Measured properties

compound, source, heat of fusion [kJ/mol]
Mn2SiO4, lab-measured, 89.6
CaAl2Si2O8 (anorthite), lab-measured, 134
Ba, lab-measured, 7.657
"HCl (solid, at the melting point)", lab-measured, 2
Pb2SiO4 (β), lab-measured, 53.6
Se, lab-measured, 6.511
PuF6, lab-measured, 18.6
PbI2, lab-measured, 25.1
ZnP2 (tetragonal), lab-measured, 37.2
"KCl (Fm-3m, B1)", lab-measured, 26.3
"Cs (Im-3m, A2 (bcc))", lab-measured, 2.18
MoCl5, lab-measured, 19